Laboratory data

Experiments find that AlBr3 (298 K) has a standard entropy of 43.08 cal/(mol K).
Experiments find that Ge (Fd-3m, diamond cubic, 298.15 K) has a standard entropy of 7.432 cal/(mol K).
Experiment gives Ti3O5 (α, 298 K) a standard entropy of 30.9 cal/(mol K).
Experiment gives Cu2Mg (298 K) a standard entropy of 23.4 cal/(mol K).
Experiments find that CaTiO3 (Pnma, perovskite, 298.15 K) has a standard entropy of 22.4 cal/(mol K).
Experiment gives Sn (white, 298 K) a standard entropy of 12.2 cal/(mol K).
Experiment gives Mg2P2O7 (298 K) a standard entropy of 37.02 cal/(mol K).
Experiment gives Sb2Se3 (298 K) a standard entropy of 50.5 cal/(mol K).
Experiments find that RbBO2 (298 K) has a standard entropy of 22.54 cal/(mol K).
Experiments find that As (α grey, 298 K) has a standard entropy of 8.4 cal/(mol K).
Experiments find that KO2 (298 K) has a standard entropy of 29.3 cal/(mol K).
Experiment gives Na (bcc) a standard entropy of 12.23 cal/(mol K).
Experiments find that HgTe (298 K) has a standard entropy of 27 cal/(mol K).
Experiments find that I2 (298 K) has a standard entropy of 27.9 cal/(mol K).
Experiments find that KCN (298 K) has a standard entropy of 30.54 cal/(mol K).
Experiment gives SiO2 (cristobalite, 298 K) a standard entropy of 10.1 cal/(mol K).